Reported measurements

Experiment gives Gd1.02S0.90 a Néel temperature of 55 K.
Experiment gives RbMnF3 a Néel temperature of 83 K.
Experiment gives Ca3Mn2Ge3O12 (garnet) a Néel temperature of 13 K.
Experiments find that PtMn (P4/mmm, L1_0) has a Néel temperature of 975 K.
Experiment gives GdBa2Cu3O7 (123-type, approximate, ordering of Gd moments, oxygen content 7-delta, for Gd) a Néel temperature of 2 K.
Experiments find that FeO(OH) (C2/m, akaganeite (beta)) has a Néel temperature of 290 K.
Experiment gives BiCrO3 (C2/c, monoclinic C2/c) a Néel temperature of 111 K.
Experiments find that SrTb2O4 (incommensurate order, one Tb site only) has a Néel temperature of 4.3 K.